Measured properties

Measurements on GaAs (for Ge, 1320 to 1410 K) yield an activation energy of diffusion of 348 kJ/mol.